composition & method & elastic constant C33 [GPa] \\
\hline
Fe2SiO4 (fayalite, 500 K) & experiment & 226 \\
LiNbO3 (293 K) & experiment & 252 \\
SiO2 (α-quartz, 298 K) & experiment & 107 \\
Be (P63/mmc, hcp α, 99.1% pure, 473 K) & experiment & 335 \\
CaWO4 (293 K) & experiment & 128 \\
Gd (P63/mmc, hcp, 298 K) & experiment & 72 \\
Ca10Mg2Al4(SiO4)5(Si2O7)2(OH)4 (vesuvianite, 298 K) & experiment & 166 \\
Tl (P63/mmc, alpha, hcp, adiabatic, 295 K) & experiment & 53 \\
Zn (hexagonal, 450 K) & experiment & 61 \\
Mg1.86Fe0.14SiO4 (olivine, 298 K) & experiment & 235 \\
Be3Al2(SiO3)6 (beryl) & experiment & 265 \\
PbMg0.2233Nb0.4467Ti0.33O3 (poled, small signal, laboratory grade) & experiment & 104 \\
CdS (P63mc, greenockite, 298 K) & experiment & 94 \\
TiO2 (P42/mnm, rutile, adiabatic, 298 K) & experiment & 484 \\
ZnO (P63mc, wurtzite) & experiment & 216 \\
Al2O3 (R-3c, sapphire) & experiment & 496 \\
SiO2 (α, 298 K) & experiment & 106 \\
C (graphite, highly oriented pyrolytic graphite, 298 K) & experiment & 36 \\
Se (trigonal, 298 K) & experiment & 76 \\
Gd (P63/mmc, α, hcp, adiabatic, 298 K) & experiment & 72 \\
LiTaO3 (constant field, 298 K) & experiment & 271 \\
LiNbO3 (constant field) & experiment & 234 \\
Al2SiO4F2 (topaz, 298 K) & experiment & 294 \\
Al2O3 (R-3c, sapphire) & experiment & 501 \\